As measured, GaAs (donor doping 1e17 cm-3) is found to have a breakdown field of 0.6 MV/cm.
GaAs (F-43m, zincblende, approximate, 300 K) was studied experimentally, and its breakdown field equals 0.4 MV/cm.